Reported measurements

- MnSe (α): melting point (measured) 1535 °C
- Bi2O3 (α (bismite)): melting point (measured) 825 °C
- InBr: melting point (measured) 285 °C
- Mg2Al4Si5O18 (cordierite, hexagonal, incongruent): melting point (measured) 1465 °C
- CaI2: melting point (measured) 784 °C
- Pt0.892Rh0.108 (6 wt% Rh): melting point (measured) 1826 °C
- Hg48.8S51.2 (hypocinnabar): melting point (measured) 820 °C
- Se: melting point (measured) 220 °C
- Fe2Si (congruent): melting point (measured) 1212 °C
- TiO2 (P42/mnm, rutile, in O2): melting point (measured) 1870 °C
- Mg2Al4Si5O18 (ceramic, cordierite, high-density grade, zero open porosity): melting point (measured) 1450 °C
- FeO: melting point (measured) 1366 °C
- Ca12Al14O33: melting point (measured) 1415 °C
- In(ClO4)3(H2O)8: melting point (measured) 80 °C
- Al2O3 (ceramic, 99.94% alumina): melting point (measured) 2040 °C
- NbC (approximate): melting point (measured) 3500 °C
- NiO: melting point (measured) 1949 °C
- Ne (fcc): melting point (measured) -248.7 °C
- CaAl12O19 (hibonite, incongruent): melting point (measured) 1883 °C
- EuB6: melting point (measured) 2580 °C
- Rb2FeF4 (tetragonal): melting point (measured) 730 °C
- Pt (Fm-3m, fcc): melting point (measured) 1769 °C
- YAlO3 (Ce-doped scintillator): melting point (measured) 1850 °C
- CsCoBr3 (P63/mmc, CsNiCl3 type, approximate, within 10 C): melting point (measured) 470 °C
- Na2SO4: melting point (measured) 883 °C
- Tl3Bi5: melting point (measured) 211.7 °C
- RbIBr2: melting point (measured) 225 °C
- XeF2(SbF5): melting point (measured) 165 °C
- Si4H10: melting point (measured) -90 °C
- Pb2P2O7 (P-1): melting point (measured) 824 °C
- Gd(NO3)3(H2O)6 (triclinic): melting point (measured) 91 °C
- Pb0.60Sn0.23Sb0.34S1.57 (incongruent): melting point (measured) 617 °C